Experiments find that KI (298 K) has a formation enthalpy of -79 kcal/mol.
Experiments find that SnI2 (298 K) has a formation enthalpy of -35 kcal/mol.
Experiments find that Zn2SiO4 (willemite, 298 K) has a formation enthalpy of -380 kcal/mol.
Experiments find that Al2Se3 (298 K) has a formation enthalpy of -129 kcal/mol.
Experiments find that FeS (troilite, 298 K) has a formation enthalpy of -24 kcal/mol.
Experiments find that CrI2 has a formation enthalpy of -38 kcal/mol.
Experiments find that Zn3N2 (powder) has a formation enthalpy of -5 kcal/mol.
Experiments find that Mn4N (298 K) has a formation enthalpy of -30 kcal/mol.
Experiments find that CaSiO3 (II, wollastonite, 298 K) has a formation enthalpy of -378 kcal/mol.
Experiment gives AlCl3(H2O)6 (298 K) a formation enthalpy of -644 kcal/mol.
Experiments find that EuPb3 (Pm-3m, AuCu3 type, 298 K) has a formation enthalpy of -42 kcal/mol.
Experiments find that CuBr2 (298 K) has a formation enthalpy of -34 kcal/mol.
Experiments find that Na2Al2Si4O12 (crystalline, not glass, 298 K) has a formation enthalpy of -1450 kcal/mol.
Experiments find that SmBr3 (298 K) has a formation enthalpy of -216 kcal/mol.
Experiment gives TaC (cubic) a formation enthalpy of -37 kcal/mol.
Experiment gives P2O5 (R form, from white P, 298 K) a formation enthalpy of -368 kcal/mol.
Experiment gives Al2O3 (R-3c, Cr2O3 type, 298 K) a formation enthalpy of -401 kcal/mol.
Experiments find that CaCl2(H2O)1 (298 K) has a formation enthalpy of -265 kcal/mol.
Experiments find that InSe (298 K) has a formation enthalpy of -28 kcal/mol.
Experiment gives MgSO4(H2O)1 (amorphous, 298 K) a formation enthalpy of -376 kcal/mol.
Experiments find that CoBr2(H2O)6 (298 K) has a formation enthalpy of -485 kcal/mol.
Experiments find that NbCl3.18 (298 K) has a formation enthalpy of -144 kcal/mol.
Experiment gives CrI2 (298 K) a formation enthalpy of -38 kcal/mol.
Experiment gives GaN a formation enthalpy of -38 kcal/mol.